Li2SO4 (at 589 nm, α, monoclinic, middle principal value) was studied experimentally, and its refractive index equals 1.465. Fe (at 640 nm, normal incidence) was studied experimentally, and its refractive index equals 3.03. Fe3Al2Si3O12 (Ia-3d, at 589 nm, almandine garnet, cubic) was studied experimentally, and its refractive index equals 1.83. TlRh(SO4)2(H2O)12 (at 589 nm) was studied experimentally, and its refractive index equals 1.548. PbCu(AsO4)(OH) (at 589 nm, duftite, greatest principal value) was studied experimentally, and its refractive index equals 2.08. As measured, KHSO4 (at 589 nm, mercallite) is found to have a refractive index of 1.48. As measured, Sc2Si2O7 (at 589 nm, middle principal value) is found to have a refractive index of 1.785. As measured, Te (at 28000 nm, in the basal plane, 293 K) is found to have a refractive index of 4.71. LiNbO3 was studied experimentally, and its refractive index equals 2.2. As measured, KH2AsO4 (I-42d, at 656 nm, tetragonal, in the basal plane) is found to have a refractive index of 1.5632. SrO (at 600 nm) was studied experimentally, and its refractive index equals 1.867. As measured, ZrSiO4 (at 589 nm, zircon, along c) is found to have a refractive index of 1.985. Y2GeO5 was studied experimentally, and its refractive index equals 1.848. As measured, NaNO3 (at 656 nm, along c, 298 K) is found to have a refractive index of 1.3347. As measured, LaCl3 (Ce-doped) is found to have a refractive index of 1.9. As measured, NaCl (Fm-3m, at 400 nm, rock salt, relative to air, 293 K) is found to have a refractive index of 1.5677. Ni (at 2480 nm) was studied experimentally, and its refractive index equals 4.03. As measured, Rb2Cu(SO4)2(H2O)6 (at 589 nm, greatest principal value) is found to have a refractive index of 1.5036. As measured, Zn3AgInS5 (at 639 nm, in the basal plane, 298 K) is found to have a refractive index of 2.4. ZnO (film, at 600 nm) was studied experimentally, and its refractive index equals 2.03. As measured, Na2SO4 (at 589 nm, least principal value) is found to have a refractive index of 1.464. As measured, MgSO4(H2O) (C2/c, at 589 nm, kieserite, middle principal value) is found to have a refractive index of 1.533. Cs2SO4 (at 589 nm, least principal value) was studied experimentally, and its refractive index equals 1.5598. As measured, SnO2 (P42/mnm, at 350 nm, rutile, approximate value, in the basal plane) is found to have a refractive index of 2.125. As measured, SiO (amorphous, film, at 563.6 nm) is found to have a refractive index of 1.994. PbS (at 10000 nm) was studied experimentally, and its refractive index equals 4.01. FeCO3 (at 589 nm, trigonal, along c, 298 K) was studied experimentally, and its refractive index equals 1.633. As measured, PbSO4 (at 589 nm, anglesite, single listed index) is found to have a refractive index of 1.88. LiF (at 546.07 nm, 293 K) was studied experimentally, and its refractive index equals 1.393. As measured, CaTiSiO5 (at 589 nm, sphene, least principal value) is found to have a refractive index of 1.9. As measured, Cu(OH)IO3 (at 589 nm, orthorhombic, dimorph of salesite, least principal value) is found to have a refractive index of 1.775. Al2O3 (R-3c, at 1000 nm, sapphire, along c) was studied experimentally, and its refractive index equals 1.76.